- Al2O3 (ceramic, pressureless sintered): Young's modulus (measured) 343 GPa
- Si (Fd-3m, diamond, derived from measured elastic compliances, along [111], 298 K): Young's modulus (measured) 188 GPa
- Ta (polycrystal, 298 K): Young's modulus (measured) 184.56 GPa
- Cu (polycrystal, cold-rolled and recrystallised textured sheet, along 45 deg to rolling direction): Young's modulus (measured) 120.1 GPa
- Pr (dhcp): Young's modulus (measured) 38 GPa
- Ba8Cu5Si25Ge16 (298 K): Young's modulus (measured) 116 GPa
- Mg17Al12: Young's modulus (measured) 71.9 GPa
- Fe (298 K): Young's modulus (measured) 212 GPa
- Co0.95Pd0.05Te0.05Sb3 (polycrystal, doped with 0.1 at% Ce): Young's modulus (measured) 140.6 GPa
- ZnS (F-43m, zincblende, on (111) plane, along in (111) plane): Young's modulus (measured) 86.4 GPa
- SiO2 (amorphous, at 273 or 293 K): Young's modulus (measured) 70 GPa
- NiAl (stoichiometric, along [111]): Young's modulus (measured) 290 GPa
- Li2Si (approximate, read from a plot): Young's modulus (measured) 68 GPa
- V (bcc): Young's modulus (measured) 128 GPa
- Re (hexagonal close-packed, approximate value, 1073 K): Young's modulus (measured) 372 GPa
- Mg (polycrystal, randomly oriented grains): Young's modulus (measured) 43 GPa
- CeIrIn5 (derived from measured elastic moduli, along a, 295 K): Young's modulus (measured) 129 GPa
- In (tetragonal): Young's modulus (measured) 10.79 GPa
- Nb0.396Ti0.604 (300 K): Young's modulus (measured) 93.16 GPa
- AlN (whisker, along its axis): Young's modulus (measured) 340 GPa
- Al: Young's modulus (measured) 66 GPa
- KCl (Fm-3m, sylvite, along [110]): Young's modulus (measured) 19.2 GPa
- Si3N4 (ceramic, sintered body): Young's modulus (measured) 330 GPa
- Ti: Young's modulus (measured) 116 GPa
- Li0.175Zn0.65Fe2.175O4 (ceramic, spinel, porous sintered sample, density 4.50 g/cm3): Young's modulus (measured) 113 GPa
- Mg (hexagonal): Young's modulus (measured) 45 GPa
- Al6Si2O13 (mullite, approximate value): Young's modulus (measured) 200 GPa
- Ti (commercially pure, JIS grade 2): Young's modulus (measured) 102 GPa
- Be (reinforcement filament or whisker): Young's modulus (measured) 303 GPa
- WSe2 (suspended flake, 5 layers, in the basal plane): Young's modulus (measured) 170.3 GPa
- Y3Al5O12 (ceramic, 1673 K): Young's modulus (measured) 264 GPa
- Ti: Young's modulus (measured) 102 GPa